formula	magnetic order (measured)
Na0.78CoO2 (γ, A-type, below 22 K, composition approximate)	antiferromagnetic
YBa2Cu3O6.35 (YBa2Cu3O7 type with oxygen superstructure)	antiferromagnetic
Mn3NiN (antiperovskite, noncollinear)	antiferromagnetic
FeF2 (rutile)	antiferromagnetic
CaLaFeO4 (K2NiF4 type)	antiferromagnetic
HoB2C2 (LaB2C2 type, canted, coexisting with antiferroquadrupolar order)	antiferromagnetic
NaFeF3 (perovskite, G-type, canted, weak ferromagnetism)	antiferromagnetic
CeOs2Al10 (YbFe2Al10 type)	antiferromagnetic